Measurements on Al0.40In0.60N (film, apparent gap, high residual carrier concentration, optical transmittance, 298 K) yield an optical gap of 2.3 eV.